Take the bandgap of Ga2.5As1.5Se1.5 to be about 1.6 eV.

The valence and conduction bands of Ar are separated by 14.2 eV.